[lab-measured] S2Br2 (oS16, molecular solid, for S-Br): bond length = 2.24 Å
[lab-measured] KFe3(Si3Fe)O10(OH)2 (1M mica, mean of inner K-O bonds, for K-O): bond length = 3.055 Å
[lab-measured] DyFe3(BO3)4 (P3121, powder, Dy-O7, 11B-enriched, for Dy-O, 300 K): bond length = 2.362 Å
[lab-measured] NiSe (NiAs type, for Ni-Se): bond length = 2.5 Å
[lab-measured] NpSi2 (I41/amd, α-ThSi2 type, for Np-Si): bond length = 3.02 Å
[lab-measured] La0.5Ca0.5Mn0.8Cu0.2O3 (Pnma, powder, orthorhombic perovskite, mean of six octahedral bonds, nominal composition, for Mn-O, 300 K): bond length = 1.9609 Å
[lab-measured] Br2Sb3F16 (within Br2+ cation, for Br-Br): bond length = 2.13 Å
[lab-measured] Cd2Zn(PO4)2 (grand mean over phosphate tetrahedra, for P-O): bond length = 1.56 Å
[lab-measured] Cu(OH)IO3 (Pnma, salesite, shorter of two distances, for I-O): bond length = 1.78 Å
[lab-measured] OsP2 (Pnnm, powder, marcasite, two of the six bonds, for Os-P): bond length = 2.35 Å
[lab-measured] Zn4S0.5Se0.5(BO2)6 (powder, boralite (sodalite type), average, S and Se randomly share one site, for Zn-(S,Se)): bond length = 2.3184 Å
[lab-measured] Dy (hexagonal, to closest atom out of basal plane, for Dy-Dy): bond length = 3.51 Å
[lab-measured] ZnS (P63mc, wurtzite, for Zn-S): bond length = 2.333 Å
[lab-measured] Na6Pd(SO3)4(H2O)2 (I41/a, other of two independent anions, for Pd-S): bond length = 2.341 Å
[lab-measured] TiAs (P63/mmc, powder, TiAs type, for As-Ti): bond length = 2.61 Å
[lab-measured] La (close-packed hexagonal, for La-La, 298 K): bond length = 3.75 Å
[lab-measured] Cu2Sb (P4/nmm, Cu2Sb type, for Cu-Sb): bond length = 2.625 Å
[lab-measured] Gd (Im-3m, bcc, phase above 1262 C, structure assignment uncertain, for Gd-Gd): bond length = 3.52 Å
[lab-measured] ZnCO3 (smithsonite, cation-oxygen distance, six-fold site mean, for Zn-O): bond length = 2.111 Å
[lab-measured] Cs2Mo12Se14 (R-3, within Mo(1) triangle, for Mo-Mo): bond length = 2.656 Å
[lab-measured] Be(PO3)2 (P21/c, II, mean over 4-coordinate Be site, for Be-O): bond length = 1.59 Å
[lab-measured] NaCNO (for C-N): bond length = 1.21 Å
[lab-measured] PtAs2 (pyrite type, for Pt-As, 298 K): bond length = 2.49 Å
[lab-measured] Hg0.75Re0.22Ba2Ca5Cu6O15 (1256, in basal plane, for Re-O): bond length = 1.86 Å